Reported measurements

When ScCo3B2 (P6/mmm, 298 K) is measured, the unit cell is a = 4.86 Å. Researchers measured UPd2Ga3 (P63/mmc, BaB2Pt3 type) and found that its unit cell is a = 5.3 Å, c = 8.51 Å. Researchers measured NdFeO3 (orthorhombic perovskite) and found that its unit cell is a = 5.45 Å, b = 5.58 Å, c = 7.77 Å. When Ni3Pb2S2 (rhombohedral (shandite)) is measured, the unit cell is c = 13.58 Å. When BaZnSnSe4 (orthorhombic) is measured, the unit cell is a = 22.24 Å, b = 22.7 Å, c = 13.2 Å. Researchers measured HAl(UO2)4(PO4)4(H2O)40 (P42/n, uranospathite) and found that its unit cell is a = 7 Å, c = 30.03 Å. Researchers measured HgSe (F-43m, α, zincblende) and found that its unit cell is a = 6.09 Å. Researchers measured TiAs (P63/mmc, B8) and found that its unit cell is a = 3.63 Å, c = 6.14 Å. When BC8N (cubic) is measured, the unit cell is a = 3.57 Å. When LaNi9Mg2 (R-3m, PuNi3 type) is measured, the unit cell is c = 23.98 Å. Researchers measured Ca0.93Na0.07Al1.93Si2.07O8 (anorthite, natural lunar plagioclase, An93.4 Ab6.4 Or0.2, triclinic) and found that its unit cell is a = 8.18 Å, b = 12.87 Å, c = 14.19 Å. When Na2Mn(SeO4)2(H2O)2 is measured, the unit cell is a = 5.92 Å, b = 13.31 Å, c = 5.69 Å. Researchers measured LaOFeAs (298 K) and found that its unit cell is c = 8.74 Å. When MgAl2O4 (cubic) is measured, the unit cell is a = 8.08 Å. When RbLaNb2O7 (Dion-Jacobson) is measured, the unit cell is a = 5.5 Å, b = 22 Å, c = 5.49 Å. Researchers measured Pd2Al3 (hexagonal) and found that its unit cell is a = 4.22 Å, c = 5.17 Å.